The conduction band of europium monotelluride (EuTe) lies 2.0 eV above its valence band. Ba3Zn6(TeO6)(Si2O7)2's band gap is about 4.4 eV.